Experimental results

Gd2Br2C2 (for Gd) by measurement -> effective paramagnetic moment 7.9 μB
EuCd11 (I41/amd, BaCd11 type, for Eu) by measurement -> effective paramagnetic moment 7.6 μB
Fe (paramagnetic state above Curie point, for Fe) by measurement -> effective paramagnetic moment 3.2 μB
Er2(SO4)3 (Curie-Weiss fit 293-673 K, for Er) by measurement -> effective paramagnetic moment 9.5 μB